Reported measurements

O2 (solid, 50 K) | experimental | density 1.4 g/cm³
P4S3 (from lattice constants) | experimental | density 2.1 g/cm³
BaH2 (orthorhombic) | experimental | density 4.2 g/cm³
NH4Al(SO4)2 (hexagonal, 293 K) | experimental | density 2.5 g/cm³
Lu2SiO5 (Ce-doped) | experimental | density 7.4 g/cm³
H2O (ice I, hexagonal) | experimental | density 0.92 g/cm³
Ti5Si3 (hexagonal) | experimental | density 4.3 g/cm³
Ca5(PO4)3OH (hydroxyapatite, theoretical density) | experimental | density 3.2 g/cm³
HgSb4S8 (livingstonite) | experimental | density 4.8 g/cm³
Ca(Ca0.5Re0.5)O3 (perovskite, from unit-cell volume) | experimental | density 5.1 g/cm³
BiMg(VO4)O (P21/c, powder, calculated from X-ray cell) | experimental | density 5.5 g/cm³
SnO2 (cassiterite) | experimental | density 6.8 g/cm³
KCl0.676Br0.324 (approximate, 290 K) | experimental | density 2.2 g/cm³
YbB12 | experimental | density 4.8 g/cm³
NiCl2(H2O)6 (C2/m, nickelbischofite) | experimental | density 1.9 g/cm³
Ni (initial density of shock-test sample) | experimental | density 8.9 g/cm³
NH4F (solid, given as specific gravity, 298 K) | experimental | density 1 g/cm³
MnO(OH) (groutite, X-ray density) | experimental | density 4.2 g/cm³
Fe2(SO4)3 (specific gravity at 60/60 F) | experimental | density 3.1 g/cm³
(Y2O3)0.9(ZrO2)0.1 | experimental | density 5.1 g/cm³
CdThO3 (perovskite type) | experimental | density 7.8 g/cm³
Sn (specific gravity) | experimental | density 7.3 g/cm³
InP | experimental | density 4.8 g/cm³
ZnCO3 (298 K) | experimental | density 4.4 g/cm³
MnSeO3(H2O)2 (P21/c) | experimental | density 3.1 g/cm³
ZnAl2O4 (gahnite, given as specific gravity) | experimental | density 4.5 g/cm³
Yb3Fe5O12 (Ia-3d, garnet) | experimental | density 7.1 g/cm³
Fe7S8 (pyrrhotite) | experimental | density 4.6 g/cm³
LaRe2Si2 (Imma, X-ray density) | experimental | density 10 g/cm³
Pb3O4 (minium) | experimental | density 8.9 g/cm³
Co (P63/mmc, hcp, X-ray density, quenched from 400 C) | experimental | density 8.8 g/cm³
Rb7Bi3Cl16 (298 K) | experimental | density 3.5 g/cm³